Measured properties

## La0.7Sr0.3MnO3
Experimental results
Curie temperature: 370 K

## NiMnO3 (layered form with MnO5 square pyramids and NiO6 octahedra)
Experimental results
Curie temperature: 111 K

## Fe3C (cementite, cementite phase within white cast iron)
Experimental results
Curie temperature: 480 K

## TmFe10V2
Experimental results
Curie temperature: 496 K

## NdIr2
Experimental results
Curie temperature: 11.8 K

## Fe1.3Mn1.7Si (Fm-3m, Heusler L2_1, at 0.01 T)
Experimental results
Curie temperature: 85 K

## LaCo13 (cubic NaZn13 type)
Experimental results
Curie temperature: 1318 K

## Gd2Co17 (R-3m, Th2Zn17 type)
Experimental results
Curie temperature: 1210 K

## Y2.42Bi0.58Fe5O12
Experimental results
Curie temperature: 577 K

## HoMn2 (spin reorientation reported at the same temperature)
Experimental results
Curie temperature: 25 K

## Sn0.95Fe0.05O2 (film, dilute doped film, impurity phases not excluded)
Experimental results
Curie temperature: 610 K

## NiFe3N
Experimental results
Curie temperature: 760 K

## (Y3Fe5O12)0.4(Ca3Fe2Si3O12)0.6 (ferrimagnetic garnet, listed as Néel temperature)
Experimental results
Curie temperature: 302 K

## Mn50Ni40In10 (Fm-3m, polycrystal, L2_1 austenite, austenite phase, melt-spun ribbon, nominal composition)
Experimental results
Curie temperature: 335 K

## Fe
Experimental results
Curie temperature: 1033 K

## Pb2FeMoO6 (Fm-3m)
Experimental results
Curie temperature: 272 K